Laboratory data

Ni (99.9% pure, 293 K) | measured | density 8910 kg/m³
BaCrO4 (293 K) | measured | density 4490 kg/m³